Reported measurements

## ZnSe (F-43m, zincblende, light holes)
Measured results
hole mass: 0.145 m_e

## Ge (split-off, 298 K)
Measured results
hole mass: 0.08 m_e